Experimental results

- GaP (F-43m, at 659 nm, zincblende): refractive index (measured) 3.2874
- ZnSe (polycrystal, at 20000 nm): refractive index (measured) 2.3